Measured properties

composition, source, ordered moment [μB]
"PuPd3 (Pm-3m, AuCu3 type, for Pu)", lab-measured, 0.8
"YBa2Cu3O6 (low temperature, unchanged up to O6.20, for Cu)", lab-measured, 0.64